Reported measurements

composition & method & superconducting temperature [K] \\
\hline
YBa2Cu3O7 (extrapolated onset) & experiment & 88.8 \\
Re (hcp) & experiment & 1.7 \\